{"formula": "Er (hexagonal, given as electrical conductivity, 300 K)", "source": "experimental", "resistivity [μΩ cm]": 86.2}
{"formula": "CoSi (film, 293 K)", "source": "experimental", "resistivity [μΩ cm]": 147}
{"formula": "W (bulk)", "source": "experimental", "resistivity [μΩ cm]": 4.82}
{"formula": "Ag (electrical conductivity, 273 K)", "source": "experimental", "resistivity [μΩ cm]": 1.5}
{"formula": "Cu0.935Ni0.065 (fcc, nominal composition, guide value)", "source": "experimental", "resistivity [μΩ cm]": 10}
{"formula": "Al (fcc, 99.996% purity, 293 K)", "source": "experimental", "resistivity [μΩ cm]": 2.69}
{"formula": "Ag (film, fcc, actual value of production-line electrode film)", "source": "experimental", "resistivity [μΩ cm]": 2.1}
{"formula": "Nb0.4Ni0.6 (amorphous)", "source": "experimental", "resistivity [μΩ cm]": 150}
{"formula": "Ag (293 K)", "source": "experimental", "resistivity [μΩ cm]": 1.6393}
{"formula": "Lu (P63/mmc, A3 (hP2), along b, 298 K)", "source": "experimental", "resistivity [μΩ cm]": 76.6}
{"formula": "Bi (288 K)", "source": "experimental", "resistivity [μΩ cm]": 130}
{"formula": "Fe0.737Si0.164Al0.099 (9.5 wt% Si, 5.5 wt% Al)", "source": "experimental", "resistivity [μΩ cm]": 80}
{"formula": "TiSi2 (C54, lowest value reached, 298 K)", "source": "experimental", "resistivity [μΩ cm]": 12}
{"formula": "Pt0.958W0.042 (composition converted from weight percent)", "source": "experimental", "resistivity [μΩ cm]": 36}
{"formula": "Bi (rhombohedral, 523 K)", "source": "experimental", "resistivity [μΩ cm]": 260}
{"formula": "Ag (773 K)", "source": "experimental", "resistivity [μΩ cm]": 4.88}
{"formula": "TaS3 (orthorhombic, 298 K)", "source": "experimental", "resistivity [μΩ cm]": 320}
{"formula": "ZrGe2 (298 K)", "source": "experimental", "resistivity [μΩ cm]": 126}
{"formula": "Cd (along c, 298 K)", "source": "experimental", "resistivity [μΩ cm]": 8.36}
{"formula": "Ti3AlC2 (MAX phase, 300 K)", "source": "experimental", "resistivity [μΩ cm]": 38.7}
{"formula": "Ta (ideal, residual resistivity subtracted, 250 K)", "source": "experimental", "resistivity [μΩ cm]": 11}
{"formula": "TiC (Fm-3m, NaCl type, 298 K)", "source": "experimental", "resistivity [μΩ cm]": 52}
{"formula": "Pb (298 K)", "source": "experimental", "resistivity [μΩ cm]": 19.8}
{"formula": "LuSi (298 K)", "source": "experimental", "resistivity [μΩ cm]": 77}